In0.44Sn0.03O0.53 (amorphous, film, at 422 nm, indium tin oxide, 200 nm thick, grown at room temperature in 10 mtorr oxygen) | lab-measured | extinction coefficient 0.018
GeO2 (amorphous, at 9174 nm, vitreous) | lab-measured | extinction coefficient 0.14
GaAs (at 676.6 nm) | lab-measured | extinction coefficient 0.16
Sb2Se3 (amorphous, at 633 nm) | lab-measured | extinction coefficient 0.532
ZnSe (at 441.6 nm) | lab-measured | extinction coefficient 0.16
Mg2Sn (at 550 nm, approximate value) | lab-measured | extinction coefficient 4.5
Ag (at 316 nm) | lab-measured | extinction coefficient 0.427
Mo (at 650 nm, 298 K) | lab-measured | extinction coefficient 3.58
Al (film, at 400 nm, evaporated) | lab-measured | extinction coefficient 4.45
Mo (at 578 nm, bulk sample) | lab-measured | extinction coefficient 3.274
SiO2 (amorphous, at 7936.5 nm, vitreous silica) | lab-measured | extinction coefficient 0.17
Cu (film, at 1000 nm, thin film deposited in vacuum) | lab-measured | extinction coefficient 6.272
Ti (film, at 632.8 nm, evaporated) | lab-measured | extinction coefficient 3.62
SiO2 (at 100000 nm, α-quartz, in the basal plane) | lab-measured | extinction coefficient 0.000955
I2 (at 325.5 nm) | lab-measured | extinction coefficient 0.84
K (at 10150 nm, bulk, measured behind KBr) | lab-measured | extinction coefficient 28.2